In the laboratory, Si (high resistivity, >2 kohm cm) shows a static permittivity of 12.

According to lab measurements, ZnS (F-43m, sphalerite) has a static permittivity of 8.